Experiment gives Cd0.98Mn0.02Te0.97Se0.03 (F-43m, zincblende, local distance around dilute Mn, for Mn-Te, 77 K) a bond length of 2.866 Å. Experiment gives SrSe (Fm-3m, rock-salt, for Sr-Se) a bond length of 3.115 Å.